Values from experiment

Experiments find that Nb (bcc, low-temperature term of two-exponential fit, for Nb) has a diffusion prefactor D0 of 0.47 cm²/s.
Experiments find that Na2Si3O7 (amorphous, glass, self-diffusion, for Na, 623 to 773 K) has a diffusion prefactor D0 of 0.021 cm²/s.
Experiments find that Zn (for Cu, along c, 611 to 688 K) has a diffusion prefactor D0 of 2.2 cm²/s.
Experiments find that MgO (for Ni, 2173 to 2733 K) has a diffusion prefactor D0 of 1.8e-05 cm²/s.